Measured properties

ZnO (P63mc, film, wurtzite, sol-gel, solution 1, preheated 300 C, annealed 800 C, optical transmittance) was studied experimentally, and its optical gap equals 3.29 eV. As measured, Ta2O5 (amorphous, film, ion-beam sputtered, after hot isostatic pressing, spectrophotometry) is found to have an optical gap of 4.13 eV. As measured, BaTiO3 (tetragonal, E perpendicular to c, at absorption coefficient 5x10^3 cm^-1, optical absorption, in the basal plane, 298 K) is found to have an optical gap of 3.27 eV. Bi2Te2.1Se0.9 (film, 9e+18 carriers per cm³, n-type, absorption edge not corrected for Burstein-Moss shift, FTIR transmission, 298 K) was studied experimentally, and its optical gap equals 0.38 eV. CdTe (film, sintered film) was studied experimentally, and its optical gap equals 1.47 eV. SrTiO3 (indirect, photoelectrolysis quantum efficiency) was studied experimentally, and its optical gap equals 3.2 eV. InN (P63mc, film, 6e+18 carriers per cm³, wurtzite, n-type, absorption edge at Fermi wave vector, includes Burstein-Moss shift, spectroscopic ellipsometry, along c) was studied experimentally, and its optical gap equals 0.81 eV. As measured, EuO (Fm-3m, rocksalt, approximate, paramagnetic state, optical absorption edge, 80 K) is found to have an optical gap of 1.18 eV. As measured, ZrS3 (P21/m, ZrSe3 type, optical absorption) is found to have an optical gap of 2.2 eV. As measured, Bi2Te3 (R-3m, tetradymite type, optical) is found to have an optical gap of 0.13 eV. ZnO (P63mc, film, wurtzite, electrodeposited, annealed at 300 C, optical transmittance) was studied experimentally, and its optical gap equals 3.36 eV. As measured, (LaCo)0.01(NaNb)0.99O3 (powder, direct transition fit, UV-visible absorption) is found to have an optical gap of 2.74 eV. As measured, CaSiN2 (orthorhombic, approximate value, diffuse reflection spectrum) is found to have an optical gap of 4.16 eV. Si (amorphous, film, hydrogenated, optical absorption) was studied experimentally, and its optical gap equals 1.8 eV. As measured, Sr0.895La0.07TiO3 (indirect-gap Tauc analysis, gap type unknown, Tauc plot) is found to have an optical gap of 3.14 eV. As measured, SiC (P63mc, 4H, indirect exciton gap, free-exciton binding energy not added, photoluminescence, 2 to 4 K) is found to have an optical gap of 3.27 eV. As measured, LiCuS (film, assuming forbidden direct transition, sputtered film, optical transmission and reflection) is found to have an optical gap of 2.5 eV. As measured, TiO2 (I41/amd, powder, anatase, diffuse reflectance) is found to have an optical gap of 3.05 eV. As measured, (Ga0.22Al0.78)2O3 (film, β (monoclinic), approximate value, PLD film) is found to have an optical gap of 6.5 eV. As measured, La0.8Ca0.2Cr0.87Co0.1Mn0.03O3 (direct, UV-vis absorption) is found to have an optical gap of 2.46 eV. EuTe4 (film, charge density wave gap, approximate, ~20 nm film on Si, transmittance spectroscopy) was studied experimentally, and its optical gap equals 0.23 eV. As measured, Si (amorphous, film, quasi-amorphous film, surface photovoltage spectroscopy) is found to have an optical gap of 1.9 eV. As measured, KBiO3(H2O)1.45 (indirect transition fit, diffuse reflectance) is found to have an optical gap of 1.9 eV. TiO2 (P42/mnm, rutile, bulk material) was studied experimentally, and its optical gap equals 3.03 eV. As measured, Si3N4 (amorphous, film, LPCVD, Si/N 0.75, contains 4-8% H) is found to have an optical gap of 5.0 eV. ZnO (film, spray-deposited, undoped) was studied experimentally, and its optical gap equals 3.1 eV. SnO2 (amorphous, film, conductive film, high carrier concentration) was studied experimentally, and its optical gap equals 3.65 eV. PbBi2O6 (PbSb2O6 type, diffuse reflectance) was studied experimentally, and its optical gap equals 1.92 eV. As measured, TiO2 (amorphous, film, sputtered, annealed at 350 C, absorbance) is found to have an optical gap of 3.35 eV. CdTe (approximate value, optical transmission) was studied experimentally, and its optical gap equals 1.45 eV. As measured, C (film, diamond, approximate, from photocurrent onset, CVD film, ac photocurrent spectroscopy, 298 K) is found to have an optical gap of 5.5 eV. CuInSe2 (film, nearly stoichiometric, deposited at 350 C) was studied experimentally, and its optical gap equals 0.94 eV.